Reported measurements

composition, source, density [g/cm³]
"BaBe2Si2O7 (Pna21, barylite)", experimental, 4.046
"Na3Nd(PO4)2 (Pca21, orthorhombic)", experimental, 3.93
"PbU4O13(H2O)5 (fourmarierite, given as specific gravity)", experimental, 6.05
TaC, experimental, 14.7
HfBe13 (face-centered cubic), experimental, 3.93
"Al2O3 (ceramic, 99.9% Al2O3, translucent)", experimental, 3.99
"Au6Hg5 (P63/mcm, hexagonal)", experimental, 16.67
"Sn (white tin, tetragonal)", experimental, 7.287
Cr3B4, experimental, 5.76
"Fe2SiO4 (Pnma, olivine, printed as specific gravity)", experimental, 4.39
V3B4 (specific gravity), experimental, 5.5
"NaY(SO4)2 (P21/m, powder, monoclinic, X-ray density)", experimental, 3.311
"H2FeAl2SiO7 (C2/c, chloritoid, 298 K)", experimental, 3.619
Ag (average for natural mineral samples), experimental, 10.5
"Ag2Te (Fm-3m, β)", experimental, 7.6
"Ga1.16In0.84Se3 (P63mc, wurtzite)", experimental, 5.22
"CaAlB3O7 (Cmme, johachidolite, calculated from X-ray cell)", experimental, 3.44
ZnAl2O4, experimental, 4.62
Bi (given as relative density), experimental, 9.79
Ba0.4Na0.2NbO3 (mm2), experimental, 5.3
Nd (298 K), experimental, 6.9
"Pa (Im-3m, β, bcc, 1459 K)", experimental, 13.87
Zn(BF4)2(H2O)6, experimental, 2.12
MnO2 (pyrolusite), experimental, 5.026